TlS2 has a 1.4 eV band gap.

The valence and conduction bands of Li2PbSiS4 are separated by around 2.51 eV.

Ca2SnS4 exhibits a band gap of around 2.32 eV.

Take the band gap of PdSSe to be 0.65 eV.